Experimental results

When K (273 K) is measured, the resistivity is 6.15 μΩ cm.

Researchers measured Mo (293 K) and found that its resistivity is 5.78 μΩ cm.

Researchers measured HfTe5 (Cmcm, approximate, 298 K) and found that its resistivity is 700 μΩ cm.

Researchers measured K (printed as conductivity, 273 K) and found that its resistivity is 6.1 μΩ cm.

When Ru (P63/mmc, hcp, 293 K) is measured, the resistivity is 7.4 μΩ cm.

Researchers measured Mn (α, residual resistivity subtracted, 80 K) and found that its resistivity is 127.5 μΩ cm.

Researchers measured Pt (around room temperature) and found that its resistivity is 9.81 μΩ cm.

When As (α-metallic, 273 K) is measured, the resistivity is 26 μΩ cm.

When K (conductivity, 198 K) is measured, the resistivity is 4 μΩ cm.

When Pb (cold pressed, 90 K) is measured, the resistivity is 6.02 μΩ cm.

When Th is measured, the resistivity is 13.3 μΩ cm.

Researchers measured Pt (293 K) and found that its resistivity is 10 μΩ cm.